Laboratory data

As measured, ErMn2Si2 (low-temperature ferromagnetic phase; antiferromagnetic above this) is found to have a Curie temperature of 10 K. Zn0.975Co0.025O (film, PLD film on sapphire) was studied experimentally, and its Curie temperature equals 300 K. As measured, Y3Sc0.9Fe4.1O12 is found to have a Curie temperature of 320 K. As measured, Nd1.3Cd is found to have a Curie temperature of 105 K.